Laboratory data

## SiC (fibre)
Lab-measured results
Young's modulus: 379 GPa

## Ti4AlN3 (P63/mmc)
Lab-measured results
Young's modulus: 310 GPa

## Ti (polycrystal, commercially pure TA2, static, 373 K)
Lab-measured results
Young's modulus: 102 GPa

## CdS (polycrystal, 298 K)
Lab-measured results
Young's modulus: 41 GPa